Laboratory data

According to lab measurements, Na2In2GeS6 (monoclinic) has a unit cell of b = 7.821 Å.
In the laboratory, SnSSe (hexagonal, first of two samples) shows a unit cell of a = 3.708 Å.